Values from experiment

- KH2PO4 (r41 = r52): Pockels coefficient (measured) 8.6 pm/V
- InP (F-43m, at 1306 nm, zincblende, r41): Pockels coefficient (measured) 1.59 pm/V
- InP (F-43m, at 1306 nm, zincblende, r41, unclamped): Pockels coefficient (measured) -1.53 pm/V
- KH2PO4 (at 633 nm, r41 = r52, clamped, modulation 1 MHz to 1 THz): Pockels coefficient (measured) 8.6 pm/V
- KH2AsO4 (at 656 nm, r41, unclamped): Pockels coefficient (measured) 12.5 pm/V
- CdTe (at 10600 nm, r41, unclamped (low frequency)): Pockels coefficient (measured) 6.8 pm/V
- Ba0.8Na0.4Nb2O6 (at 633 nm, r42, clamped): Pockels coefficient (measured) 79 pm/V
- CdS (P63mc, at 3390 nm, wurtzite, effective rc, unclamped): Pockels coefficient (measured) 6.4 pm/V
- CdSe (P63mc, at 3390 nm, wurtzite, r33, clamped): Pockels coefficient (measured) 4.3 pm/V
- CdS (at 10600 nm, r51, unclamped): Pockels coefficient (measured) 1.7 pm/V
- LiTaO3 (at 3390 nm, trigonal 3m, r51, clamped): Pockels coefficient (measured) 15 pm/V
- LiNbO3 (at 630 nm, r33, 298 K): Pockels coefficient (measured) 30.9 pm/V
- LiTaO3 (at 633 nm, r33, 303 K): Pockels coefficient (measured) 30.3 pm/V
- Ba2NaNb5O15 (at 633 nm, r51): Pockels coefficient (measured) 90 pm/V
- KH2PO4 (at 633 nm, r41, low frequency, unclamped): Pockels coefficient (measured) 8 pm/V
- LiTaO3 (at 3391.3 nm, r33, clamped, 298 K): Pockels coefficient (measured) 25.2 pm/V
- GaAs (F-43m, zincblende, r41): Pockels coefficient (measured) -1.6 pm/V
- K3Li2Nb5O15 (at 632.8 nm, tungsten bronze, r33; Nb-rich crystal, 55.0 mol% Nb2O5): Pockels coefficient (measured) 35 pm/V
- NH4H2PO4 (r63): Pockels coefficient (measured) -8.5 pm/V
- LiNbO3 (approximate): Pockels coefficient (measured) 30 pm/V
- LiNbO3 (at 633 nm, r13, low frequency (unclamped)): Pockels coefficient (measured) 10 pm/V
- LiTaO3 (at 630 nm, r13): Pockels coefficient (measured) 6.2 pm/V
- RbH2AsO4 (r63): Pockels coefficient (measured) 14.8 pm/V
- NH4H2AsO4 (at 550 nm, r63, unclamped (DC voltage)): Pockels coefficient (measured) 9.2 pm/V
- LiTaO3 (at 630 nm, r13): Pockels coefficient (measured) 7.9 pm/V
- RbH2AsO4 (at 550 nm, r63, unclamped): Pockels coefficient (measured) 14.8 pm/V
- LiNbO3 (at 633 nm, trigonal 3m, r22, unclamped (low frequency)): Pockels coefficient (measured) 7 pm/V
- ZnO (at 633 nm, hexagonal, r13, clamped): Pockels coefficient (measured) 1.4 pm/V
- CuGaS2 (I-42d, at 633 nm, r41, 298 K): Pockels coefficient (measured) 1.76 pm/V
- CuGaS2 (I-42d, at 3390 nm, r63, 298 K): Pockels coefficient (measured) 1.05 pm/V
- InP (F-43m, zincblende): Pockels coefficient (measured) 1.45 pm/V
- LiNbO3 (at 630 nm, r13, low frequency): Pockels coefficient (measured) 9.6 pm/V